Measured properties

According to lab measurements, Si (p-type, approximate value, with Al) has a Schottky barrier for holes of 0.6 eV.
In the laboratory, Si (p-type, with Y) shows a Schottky barrier for holes of 0.7 eV.
According to lab measurements, Ge (interface Fermi level above valence-band maximum, with Au) has a Schottky barrier for holes of 0.07 eV.
In the laboratory, InP ((111) face, p-type, chemically etched surface, with Ag, 300 K) shows a Schottky barrier for holes of 0.74 eV.
According to lab measurements, GaAs (5e+16 carriers per cm³, p-type, contact annealed at 220-320 C for 3 min, with Zn) has a Schottky barrier for holes of 0.35 eV.
In the laboratory, SiC (4H, before anneal, with Ti) shows a Schottky barrier for holes of 1.94 eV.
In the laboratory, Si (p-type Si, with TiSi2) shows a Schottky barrier for holes of 0.49 eV.
In the laboratory, CdTe (with V) shows a Schottky barrier for holes of 1.07 eV.
According to lab measurements, Si (p-type, approximate, with PtSi) has a Schottky barrier for holes of 0.22 eV.
According to lab measurements, Si (p-well in 0.13 um CMOS process, with CoSi2) has a Schottky barrier for holes of 0.35 eV.
According to lab measurements, Si ((111) face, p-type Si, with Sb) has a Schottky barrier for holes of 0.6 eV.
According to lab measurements, CuGaSe2 (effective, ideality factor 3.0, with Cu) has a Schottky barrier for holes of 0.6 eV.
In the laboratory, Si (p-type, with Zn) shows a Schottky barrier for holes of 0.5 eV.
According to lab measurements, SiC (P63mc, 6H, p-type, ideality factor 2.18, with Al, 300 K) has a Schottky barrier for holes of 1.23 eV.
According to lab measurements, Si ((111) face, B-type epitaxial interface, with NiSi2) has a Schottky barrier for holes of 0.38 eV.
According to lab measurements, SiC (P63mc, (0001) face, 4H, annealed at 300 C, with Ni) has a Schottky barrier for holes of 1.49 eV.
In the laboratory, GaN (chemically cleaned, air-exposed surface, with Pd) shows a Schottky barrier for holes of 1.5 eV.
In the laboratory, ZrO2 ((001) face, yttria-stabilised substrate, 0.5 monolayer Al at interface, with Ni) shows a Schottky barrier for holes of 3.76 eV.
According to lab measurements, GaAs (p-type, chemically etched, unannealed, hydrogenated in 0.5 atm H2, with Pd, 298 K) has a Schottky barrier for holes of 0.5 eV.
In the laboratory, GaP (with Al) shows a Schottky barrier for holes of 1.17 eV.
In the laboratory, Si (p-type, with Pd2Si) shows a Schottky barrier for holes of 0.355 eV.
In the laboratory, Ge (film, sulfur-segregated interface, approximate, with NiGe, 298 K) shows a Schottky barrier for holes of 0.49 eV.
In the laboratory, AlAs (interface Fermi level relative to valence-band maximum, with Au) shows a Schottky barrier for holes of 0.96 eV.
In the laboratory, Zn3P2 (1e+17 carriers per cm³, with Mg, 300 K) shows a Schottky barrier for holes of 1.1 eV.
In the laboratory, Si (p-type, with Pb) shows a Schottky barrier for holes of 0.56 eV.
In the laboratory, SiC (P63mc, 1.2e+16 carriers per cm³, 4H, p-type, with Ti, 300 K) shows a Schottky barrier for holes of 1.94 eV.
According to lab measurements, SiC (P63mc, (0001) face, 4H, p-type, with Au) has a Schottky barrier for holes of 1.49 eV.
In the laboratory, Si (p-type, with NiSi) shows a Schottky barrier for holes of 0.39 eV.
In the laboratory, C ((100) face, diamond, p-type, oxygen-terminated surface, 2 A Zr, with Zr) shows a Schottky barrier for holes of 0.9 eV.
According to lab measurements, C (Fd-3m, polycrystal, diamond, as-grown hydrogenated surface, p-type surface-conducting CVD film, with Al, 298 K) has a Schottky barrier for holes of 0.98 eV.
According to lab measurements, GaAs ((100) face, 5e+16 carriers per cm³, p-type, thick Ga film, with Ga) has a Schottky barrier for holes of 0.44 eV.
According to lab measurements, ZrO2 ((001) face, cubic, yttria-stabilised, no interlayer, with Ni) has a Schottky barrier for holes of 2.6 eV.